Laboratory data

Experiments find that C (graphite, pyrolytic graphite, in the basal plane, 373.2 K) has a thermal conductivity of 15.1 W/(cm K). Experiments find that W (2000 K) has a thermal conductivity of 1.06 W/(cm K).